Experimental results

TiMg2O4 (Fd-3m, H1_1 (spinel type)) | measured | unit cell a = 8.45 Å
BaNa4(P3O9)2 (triclinic cell) | measured | unit cell a = 7.313 Å, b = 8.237 Å, c = 7.865 Å
SnTa3 (Pm-3n, A15, low state of order) | measured | unit cell a = 5.277 Å
Cr46Fe54 (P42/mnm, σ) | measured | unit cell a = 8.8 Å, c = 4.544 Å
CdCrO4 (orthorhombic) | measured | unit cell a = 5.685 Å, b = 8.692 Å, c = 6.907 Å
Al2O3 (theta, monoclinic) | measured | unit cell a = 5.63 Å, c = 11.86 Å
Cu2OCl2 (melanothallite) | measured | unit cell a = 9.542 Å, b = 9.712 Å, c = 7.396 Å
Li1.2Fe0.4Ti1.4O4 (Fd-3m, spinel, annealed sample) | measured | unit cell a = 8.356 Å
Pu2S3 (Ce2S3 type) | measured | unit cell a = 3.92 Å, b = 7.37 Å, c = 15.65 Å
Pb1.07Bi3.96S7 (orthorhombic) | measured | unit cell a = 13.27 Å, b = 36.84 Å, c = 4.04 Å
Tl1.7Ba2Ca1.06Cu2.32O8 (I4/mmm, tetragonal Tl-2212) | measured | unit cell a = 3.857 Å, c = 29.39 Å
Cu2(OH)3Br (botallackite type) | measured | unit cell a = 5.64 Å, b = 6.139 Å, c = 6.056 Å
AlPO4 (berlinite, 293 K) | measured | unit cell a = 4.943 Å, c = 10.948 Å
Po (α, cP1, 298 K) | measured | unit cell a = 3.366 Å
GaSe (P-6m2, ε (2H)) | measured | unit cell a = 3.755 Å, c = 15.946 Å
Se (trigonal, 293 K) | measured | unit cell a = 4.364 Å, c = 4.959 Å
Lu4Th5S16 (monoclinic, B-centred cell) | measured | unit cell a = 15.83 Å, b = 10.03 Å, c = 13.12 Å
Ba6NiMn4O15 (modulated composite structure with two c repeats) | measured | unit cell a = 10.044 Å
TbCl3(H2O)6 (298 K) | measured | unit cell a = 9.63 Å
Lu2(SO4)3(H2O)8 (monoclinic) | measured | unit cell b = 6.66 Å
TiB (B27, orthorhombic, along a) | measured | unit cell a = 6.12 Å
Ti2S (Ta2P type) | measured | unit cell a = 11.35 Å, b = 14.06 Å, c = 3.32 Å
YNi4B (P6/mmm, 298 K) | measured | unit cell a = 4.987 Å
NbI3 (powder, hexagonal) | measured | unit cell a = 6.61 Å, c = 6.82 Å